Task: give the experimental result for InAs (Zn and S co-doped, Zn/S = 1:3, for Zn + S, 1073 K).
Answer: solid solubility 4.3e+20 per cm³